Experiments find that Ba2NaNb5O15 (r23, unclamped) has a Pockels coefficient of 13 pm/V. Experiment gives LiNbO3 (at 633 nm, r33, high frequency (radio frequency or higher)) a Pockels coefficient of 30.8 pm/V. Experiment gives HgS (at 633 nm, trigonal (32), r41, unclamped) a Pockels coefficient of 1.5 pm/V. Experiments find that GaP (at 1150 nm, zincblende, r41, unclamped) has a Pockels coefficient of -1.1 pm/V.